Laboratory data

| composition | standard entropy [J/(mol K)], lab-measured |
|---|---|
| Pb4SiO6 (298 K) | 324.68 |